{"formula": "BaTiO3 (as-grown, KF flux grown, drift, 298 K)", "source": "lab-measured", "hole mobility [cm²/(V s)]": 0.0003}
{"formula": "SiC (6H, p-type, Al impurity, sublimation-grown epitaxial crystal, Hall)", "source": "lab-measured", "hole mobility [cm²/(V s)]": 19}